Cu2ZnGeS4 (orthorhombic) | lab-measured | unit cell c = 6.186 Å
Ag2HgS2 (imiterite) | lab-measured | unit cell a = 4.039 Å, b = 8.005 Å, c = 6.58 Å
NiAs2 (P213, krutovite) | lab-measured | unit cell a = 5.794 Å
FeB (orthorhombic) | lab-measured | unit cell a = 5.5 Å, b = 2.951 Å
HfSiO4 (I41/amd, hafnon) | lab-measured | unit cell a = 6.57 Å, c = 5.96 Å
In2S3 (film, cubic, Sn-doped, Sn:In 1% in spray solution, 298 K) | lab-measured | unit cell a = 10.705 Å
Ca5(AsO4)3F (P63/m, svabite) | lab-measured | unit cell a = 9.8 Å, c = 6.9 Å
TiZn3 (Pm-3m, L1_2) | lab-measured | unit cell a = 3.94 Å
Mg2Cu6Al5 (D8c, approximate composition) | lab-measured | unit cell a = 8.31 Å
Bi12SiO20 (cubic (BSO)) | lab-measured | unit cell a = 10.104 Å
NdNi4B (P6/mmm, 298 K) | lab-measured | unit cell a = 5.043 Å
RbReO4 (I41/a, H0_4) | lab-measured | unit cell a = 5.815 Å, c = 13.193 Å